## Au (at 1550 nm)
Measured results
extinction coefficient: 9.96